Cs4CuSb2Cl12 and K3Sb (α) have band gaps of 1.0 and 1.1 eV, respectively.